composition, source, formation enthalpy [kcal/mol]
Pr2(CO3)3 (298 K), experimental, -768